formula	volume thermal expansion coefficient (experimental) [10⁻⁶/K]
W (Im-3m, bcc, solid at melting point, 3695 K)	25
NaCl (298 K)	121